| composition | refractive index, experimental |
|---|---|
| (UO2)2CO3(OH)2(H2O)4 (P21/c, at 589 nm, oswaldpeetersite, middle principal value) | 1.669 |
| K2MgF4 (in the basal plane) | 1.381 |
| LiNdP4O12 (at 589 nm) | 1.585 |
| KHCO3 (at 486.1 nm, least principal value) | 1.383 |
| Na4Ge9O20 (at 589 nm, middle principal value) | 1.688 |
| KNbO3 (at 488 nm, greatest principal value) | 2.419 |
| TiO2 (Pbca, at 589 nm, brookite, middle principal value, 873 K) | 2.5981 |
| ZrO2 (film, approximate, at midpoint of transparency range) | 2.1 |
| Al2SiO5 (Pnnm, at 589 nm, andalusite, least principal value) | 1.629 |
| (NH4)3Co(NO2)6 | 1.742 |
| NH4Y(SO4)2(H2O)4 (n_x of biaxial crystal, least principal value) | 1.526 |
| TiO2 (film, at 550 nm, coating material, approximate wavelength (visible)) | 2.4 |
| Hg2Cl2 (along c) | 2.62 |
| Mn2SiO3(OH)2(H2O) (Pca21, at 589 nm, nchwaningite, greatest principal value) | 1.69 |
| PbCO3 (Pnma, at 589 nm, cerussite, aragonite type, vibration along b, middle principal value) | 2.076 |
| Ag3AsS3 (at 589 nm, proustite, along c) | 2.792 |
| Ag3SbS3 (R3c, at 671 nm, pyrargyrite, along c) | 2.881 |
| VSi2 (P6222, at 590.4 nm, C40, in the basal plane) | 3.854 |
| B(OH)3 (at 589 nm, sassolite, triclinic, least principal value) | 1.34 |
| TiN (at 400 nm) | 1.23 |
| Na2S(H2O)9 (at 589 nm, along c) | 1.55 |
| MgFe4(SO4)6(OH)2(H2O)20 (P-1, at 589 nm, magnesiocopiapite, least principal value) | 1.507 |
| KVO3 (at 589 nm, least principal value) | 1.72 |
| As2Se3 (amorphous, at 8000 nm) | 2.784 |
| KBr (at 2500 nm, approximate value, 295 K) | 1.537 |
| Ca2Ba(SiO3)3 (at 589 nm, middle principal value) | 1.681 |
| CdGeP2 (at 10000 nm, along c) | 3.1636 |
| CuTeO3(H2O) (at 589 nm, graemite, greatest principal value) | 2.2 |
| Al2O3 (film, laser CVD film) | 1.63 |
| CsI (typical value) | 1.79 |
| InSb (at the band-gap energy) | 4 |
| NaCaB5O7(OH)4(H2O)3 (P21/c, at 589 nm, probertite, middle principal value) | 1.525 |